{"formula": "LiMn(H2O)2(BP2O8)(H2O) (hexagonal)", "source": "experimental", "unit cell": "a = 9.576 Å, c = 15.857 Å"}
{"formula": "TlBa2Ca2Cu3O9 (tetragonal)", "source": "experimental", "unit cell": "c = 15.9 Å"}
{"formula": "Nb0.8Sn0.2 (Pm-3n, A15)", "source": "experimental", "unit cell": "a = 5.287 Å"}
{"formula": "NaAlSi2O6 (jadeite)", "source": "experimental", "unit cell": "a = 9.5 Å, b = 8.61 Å, c = 5.24 Å"}
{"formula": "Nd3B3N6 (trigonal)", "source": "experimental", "unit cell": "a = 12.073 Å"}
{"formula": "NH4I (CsCl type, 256 K)", "source": "experimental", "unit cell": "a = 4.37 Å"}
{"formula": "ZnAl2Se4 (I-4, defect chalcopyrite, 298 K)", "source": "experimental", "unit cell": "a = 5.49 Å, c = 10.8 Å"}
{"formula": "Bi23.6Co1.8O40 (I23, powder, gamma-Bi2O3 type (bcc), oxygen content nominal, 40-delta with delta undetermined)", "source": "experimental", "unit cell": "a = 10.217 Å"}
{"formula": "Nd3Co11B4 (P6/mmm, Ce3Co11B4 type, 298 K)", "source": "experimental", "unit cell": "c = 9.742 Å"}
{"formula": "BaO2 (C11 type)", "source": "experimental", "unit cell": "a = 3.79 Å"}
{"formula": "Hg2SnS2I2 (orthorhombic)", "source": "experimental", "unit cell": "a = 9.282 Å, b = 9.565 Å, c = 13.46 Å"}
{"formula": "La3NiGe2 (La3NiGe2 type)", "source": "experimental", "unit cell": "a = 12.041 Å, b = 4.358 Å, c = 11.871 Å"}
{"formula": "Al(BH4)3 (α)", "source": "experimental", "unit cell": "a = 21.917 Å, b = 5.986 Å, c = 21.787 Å"}
{"formula": "MnO (rock-salt)", "source": "experimental", "unit cell": "a = 4.444 Å"}
{"formula": "AgBr (4.2 K)", "source": "experimental", "unit cell": "a = 5.73 Å"}
{"formula": "Cu0.1005Mn0.8995 (fcc, 398 K)", "source": "experimental", "unit cell": "a = 3.71 Å"}
{"formula": "MnY2S4 (MnY2S4 type)", "source": "experimental", "unit cell": "a = 12.64 Å"}
{"formula": "LiGaGe (P63mc, hexagonal)", "source": "experimental", "unit cell": "a = 4.175 Å, c = 6.78 Å"}
{"formula": "NaIn(SiO3)2 (clinopyroxene)", "source": "experimental", "unit cell": "a = 9.916 Å, b = 9.132 Å, c = 5.371 Å"}
{"formula": "TbSb (cubic)", "source": "experimental", "unit cell": "a = 6.17 Å"}
{"formula": "ZnS (F-43m, zincblende)", "source": "experimental", "unit cell": "a = 5.413 Å"}
{"formula": "Pb(Fe3(SO4)2(OH)6)2 (R-3m, plumbojarosite)", "source": "experimental", "unit cell": "a = 7.305 Å, c = 33.675 Å"}
{"formula": "Na2Ca5(SO4)6(H2O)3 (omongwaite)", "source": "experimental", "unit cell": "a = 12.089 Å, b = 6.903 Å, c = 6.354 Å"}
{"formula": "SiO2 (α-quartz, 300 K)", "source": "experimental", "unit cell": "a = 4.914 Å, c = 5.406 Å"}
{"formula": "Na2Mg6Si8O22F2 (fluormagnesiorichterite)", "source": "experimental", "unit cell": "a = 9.677 Å, b = 17.914 Å, c = 5.274 Å"}
{"formula": "CaSiO3 (parawollastonite, 298 K)", "source": "experimental", "unit cell": "a = 15.417 Å, b = 7.321 Å, c = 7.066 Å"}
{"formula": "Mg2NiH4", "source": "experimental", "unit cell": "a = 14.343 Å, b = 6.404 Å, c = 6.483 Å"}
{"formula": "BAsO4 (tetragonal)", "source": "experimental", "unit cell": "a = 4.459 Å, c = 6.796 Å"}
{"formula": "Sr2Ca2Cu3O8 (I4/mmm)", "source": "experimental", "unit cell": "a = 3.86 Å, c = 27.2 Å"}
{"formula": "K2MnGe2Se6 (tetragonal)", "source": "experimental", "unit cell": "a = 8.132 Å, c = 18.877 Å"}
{"formula": "SmMnO3 (orthorhombic perovskite, from nitrate solution, oxygen content not analysed)", "source": "experimental", "unit cell": "a = 5.359 Å, b = 5.843 Å, c = 7.482 Å"}
{"formula": "Dy (P63/mmc, hcp)", "source": "experimental", "unit cell": "a = 3.58 Å, c = 5.67 Å"}